Reported measurements

- CsVCl3 (P63/mmc, CsNiCl3 type): magnetic order (measured) antiferromagnetic